Values from experiment

Experiment gives InSb (acceptor, for Zn) a defect level above the valence band of 0.18 kcal/mol.
Experiment gives ZnS (acceptor, for excess S) a defect level above the valence band of 23 kcal/mol.